Values from experiment

Task: give the experimental result for Au.
Answer: heat of fusion 12.56 kJ/mol

Q: What heat of fusion has been measured for EuCl3?
A: 45 kJ/mol.

Task: give the experimental result for SiO2 (approximate value).
Answer: heat of fusion 8.1 kJ/mol

Q: What heat of fusion has been measured for SrB4O7?
A: 139.8 kJ/mol.

Task: give the experimental result for Pu.
Answer: heat of fusion 2.9 kJ/mol

Task: give the experimental result for AuCd.
Answer: heat of fusion 17.9 kJ/mol

Task: give the experimental result for CS2.
Answer: heat of fusion 4.4 kJ/mol

Q: What heat of fusion has been measured for Gd?
A: 9.67 kJ/mol.

Task: give the experimental result for La (γ).
Answer: heat of fusion 6.197 kJ/mol

Q: What heat of fusion has been measured for CO (solid)?
A: 0.8394 kJ/mol.

Task: give the experimental result for Ga.
Answer: heat of fusion 5.585 kJ/mol

Q: What heat of fusion has been measured for Zn (P63/mmc, hcp)?
A: 7.5 kJ/mol.

Task: give the experimental result for FeO (wüstite).
Answer: heat of fusion 31.34 kJ/mol

Q: What heat of fusion has been measured for PbF2?
A: 11.9 kJ/mol.

Q: What heat of fusion has been measured for OsO4 (monoclinic)?
A: 14.3 kJ/mol.

Task: give the experimental result for CaSiO3 (pseudo-wollastonite (α)).
Answer: heat of fusion 57.3 kJ/mol